Values from experiment

formula, source, Schottky barrier for electrons [eV]
"Si (n-type, etched surface, with Au)", lab-measured, 0.81
"GaAs (electroplated contact, with Cu)", lab-measured, 0.86
"AlN (film, apparent barrier, ideality factor 2.2, Si-doped n-type, 2 nm GaN cap, with Pt, 473 K)", lab-measured, 1.6
"Si ((111) face, n-type, type A epitaxial NiSi2, flat-band value, with NiSi2)", lab-measured, 0.65
"ZnO ((0001) face, low-defect crystal, oxygen plasma cleaned in vacuum, ideality factor 1.2, with Au)", lab-measured, 0.81
"Si (lightly doped n-type, with Ir)", lab-measured, 0.84
"GaAs (n-type, cleaned in open air, interfacial oxide, with Pt)", lab-measured, 0.79
"SiC (n-type, highest reported value, with Hf, 300 K)", lab-measured, 1.84
"ZnO ((0001) face, O-terminated, n-type, with Pt)", lab-measured, 0.93
"Si (n-type Si, with HfSi)", lab-measured, 0.53
"Si ((111) face, intimate contact on vacuum-cleaved surface, with Fe)", lab-measured, 0.63
"GaAs ((100) face, n-type, with Pt)", lab-measured, 0.86
"GaAs (film, 1e+16 carriers per cm³, n-type, polycrystalline film, after 20 min anneal at 200 C, interface reacted, with Au)", lab-measured, 0.79
"GaAs (n-type, with Cu)", lab-measured, 0.85
"GaAs ((100) face, 6e+16 carriers per cm³, n-type, clean interface, image-force corrected, with Au, 298 K)", lab-measured, 0.89
"Al0.25Ga0.75N (strained layer on GaN with 2DEG, with Ir)", lab-measured, 1.12
"Si ((111) face, clean cleaved surface, with Ag)", lab-measured, 0.79
"SiO2 (amorphous, film, with Ag)", lab-measured, 4.15
"GaAs ((110) face, n-type, metal deposited as atoms, Fermi level below CBM, with Ag, 298 K)", lab-measured, 0.89
"GaAs (film, 1e+16 carriers per cm³, MOCVD-grown GaAs, metal deposited in UHV, with Pd)", lab-measured, 0.93
"Si ((100) face, n-type Si, polycrystalline silicide, with Pd2Si)", lab-measured, 0.72
"TiO2 (P42/mnm, rutile, n-type, in air, with Pt)", lab-measured, 0.5
"Si ((001) face, laterally homogeneous, image-force corrected, with IrSi)", lab-measured, 0.98
"InP (n-type, with Al, 300 K)", lab-measured, 0.52
"Si0.79Ge0.2C0.01 (film, 1e+18 carriers per cm³, n-type, RTA-formed contact, with Pt(Si0.79Ge0.2C0.01))", lab-measured, 0.67
NaCl (with Ag), lab-measured, 4.3
"GaN (film, 5e+17 carriers per cm³, n-type, with Cu, 298 K)", lab-measured, 1.15
"Si ((111) face, n-Si with SiOx surface layer, with Hg)", lab-measured, 0.65
"Si (amorphous, film, hydrogenated a-Si:H, undoped, metal as lower electrode, with Pd)", lab-measured, 0.9
"InP (n-type Schottky diode, with Al)", lab-measured, 0.48
"GaAs (film, 1e+16 carriers per cm³, n-type, polycrystalline film, after 20 min anneal at 450 C, interface reacted, with Au)", lab-measured, 0.55
"InP ((110) face, metal deposited on clean cleaved surface, with Ag, 298 K)", lab-measured, 0.5